Reported measurements

Researchers measured CuAlO2 (R-3m, powder, delafossite) and found that its unit cell is a = 2.852 Å, c = 16.83 Å.

Researchers measured NbC0.692 (cubic) and found that its unit cell is a = 4.428 Å.

Researchers measured S (cyclododecasulfur (S12), orthorhombic) and found that its unit cell is a = 4.73 Å, b = 9.104 Å, c = 14.574 Å.

Researchers measured NbSe2 (P-6m2, layered hexagonal) and found that its unit cell is a = 3.449 Å, c = 25.19 Å.

Researchers measured Mo (bcc) and found that its unit cell is a = 3.142 Å.

Researchers measured TiN0.30 (P63/mmc, α, hexagonal) and found that its unit cell is a = 2.974 Å, c = 4.792 Å.

When Cr4Ge3Se12 (monoclinic) is measured, the unit cell is a = 15.381 Å, b = 5.233 Å, c = 6.405 Å.

When MgTb2S4 (MnY2S4 type) is measured, the unit cell is a = 12.62 Å, b = 12.74 Å, c = 3.78 Å.

Researchers measured CsBr (Pm-3m, powder, CsCl type, 301 K) and found that its unit cell is a = 4.295 Å.

When TiSe1.5Te0.5 is measured, the unit cell is a = 3.587 Å, c = 6.159 Å.

When PuB2 (hexagonal) is measured, the unit cell is a = 3.186 Å, c = 3.949 Å.

Researchers measured Gd2Ge2O7 (P41212, L2 type, tetragonal) and found that its unit cell is a = 6.9 Å.